Measured properties

In the laboratory, ZnO (hexagonal (6mm)) shows a piezoelectric coefficient d15 of -11 pC/N.
In the laboratory, Pb(Mg0.3333Nb0.6667)0.67Ti0.33O3 (rhombohedral perovskite, 3m, single-domain, principal axes of 3m, 298 K) shows a piezoelectric coefficient d15 of 4100 pC/N.
In the laboratory, BaTiO3 (ceramic, tetragonal perovskite, poled ceramic) shows a piezoelectric coefficient d15 of 260 pC/N.
In the laboratory, Ag3SbS3 (R3c, pyrargyrite) shows a piezoelectric coefficient d15 of 32 pC/N.
In the laboratory, CdS (6mm, 298 K) shows a piezoelectric coefficient d15 of -14 pC/N.
According to lab measurements, ZnS (hexagonal 6mm) has a piezoelectric coefficient d15 of -2.8 pC/N.
In the laboratory, CaBi4Ti4O15 (ceramic, bismuth layer (Aurivillius), Mn-modified, 298 K) shows a piezoelectric coefficient d15 of 9 pC/N.
In the laboratory, ZnO (zincite) shows a piezoelectric coefficient d15 of -8.3 pC/N.
In the laboratory, LiGaO2 (orthorhombic 2mm) shows a piezoelectric coefficient d15 of -6.4 pC/N.
In the laboratory, PbTiO3 (tetragonal perovskite, 298 K) shows a piezoelectric coefficient d15 of 60 pC/N.
According to lab measurements, GaN has a piezoelectric coefficient d15 of 3.1 pC/N.